Reported measurements

| compound | Schottky barrier for electrons [eV], experimental |
|---|---|
| Si (thick diode, with Cu) | 0.61 |
| InP (n-type, with Pt, 300 K) | 0.54 |
| EuSe (film, estimated from slope of tunnelling I-V, zero magnetic field, with Al) | 0.5 |
| SiC (6H, 300 K value of linear temperature fit, with Pt, 300 K) | 1.55 |
| InP ((110) face, n-type, clean UHV-cleaved surface, with Al) | 0.22 |
| Si ((111) face, n-type, chemically prepared surface with residual oxide, after aging, with Al) | 0.5 |
| Si ((111) face, clean cleaved surface, with Au) | 0.82 |
| Si ((111) face, n-type, annealed 400-500 C, Richardson constant 120 A/cm2/K2 assumed, with Al) | 0.7 |
| Si ((111) face, n-type, no intentional heat treatment, interface may contain Pd2Si, with Pd) | 0.75 |
| GaAs (n-type, cleaned in sealed N2 ambient, with Pt) | 0.98 |
| Ga2O3 (C2/m, film, (001) face, β, with Ni) | 1.4 |
| Ta2O5 (film, in Pt/Ta2O5/HfO2-x/Ti memristor stack, with Pt) | 0.7 |